composition, source, unit cell
"YFe2B2 (I4/mmm, CeAl2Ga2 type)", experimental, "a = 3.546 Å, c = 9.555 Å"